Measured properties

| compound | standard entropy [J/(mol K)], lab-measured |
|---|---|
| Re2O7 (Pmma, 298 K) | 207.3 |
| NaCa2Mg4Al3Si6O22F2 (fluorpargasite, 298 K) | 583 |
| U3O8 (alpha, 298 K) | 282.59 |
| BeCl2 (298.15 K) | 75.8 |
| PbCO3 (298 K) | 130.96 |
| ZnS (298 K) | 57.74 |
| AlSb (F-43m, zincblende, 298.15 K) | 65 |
| Be(OH)2 (298 K) | 50.21 |
| KHSO4 (α, orthorhombic) | 142 |
| Pu | 51.46 |
| W (Im-3m, bcc, 298.15 K) | 32.64 |
| (NH4)2SO4 (mascagnite) | 220.1 |
| CuS (covellite, 298.15 K) | 66.5 |
| AlBr3 (298 K) | 184 |
| CdO (cubic) | 55 |
| Gd2(SO4)3(H2O)8 (298.15 K) | 651.9 |